MgO (at 5350 nm, 296.45 K) | measured | refractive index 1.624
Cu (Fm-3m, at 589 nm, ccp) | measured | refractive index 0.641